Task: give the experimental result for OsO2 (189Os 36.2 keV transition, relative to 189Ir metal source, for Os).
Answer: isomer shift 1.13 mm/s